{"formula": "Li (electrical conductivity, 298 K)", "source": "measured", "resistivity [μΩ cm]": 9.35}
{"formula": "TiB2 (39 and 59 deg orientation to growth axis, 298 K)", "source": "measured", "resistivity [μΩ cm]": 6.6}
{"formula": "Au (electrical conductivity, near room temperature, 298 K)", "source": "measured", "resistivity [μΩ cm]": 2.35}
{"formula": "Rb (Im-3m, bcc, 293 to 298 K)", "source": "measured", "resistivity [μΩ cm]": 13.3}
{"formula": "Al86Mn14 (icosahedral, rapidly quenched, 298 K)", "source": "measured", "resistivity [μΩ cm]": 110}
{"formula": "Cr (293 K)", "source": "measured", "resistivity [μΩ cm]": 12.5}
{"formula": "Pu0.934Ga0.066 (δ, 853 K)", "source": "measured", "resistivity [μΩ cm]": 110}
{"formula": "Au (conductivity, 298 K)", "source": "measured", "resistivity [μΩ cm]": 2.35}